Values from experiment

Measurements on Si (total As, exceeds electrically active concentration; read from graph, for As, 1173 K) yield a solid solubility of 1.12e+21 per cm³.
By experiment, one obtains for Si (maximum, for B, 1693 K) a solid solubility of 1e+21 per cm³.
By experiment, one obtains for Si (for O, 1250 K) a solid solubility of 6.3e+16 per cm³.
By experiment, one obtains for Si (some tabulated values extrapolated from lower temperatures, for Mn, 1473 K) a solid solubility of 2e+16 per cm³.